In the laboratory, GaN (P63mc, wurtzite, A valence band to conduction band, unstrained, from exciton resonance energies) shows a band gap of 3.5 eV.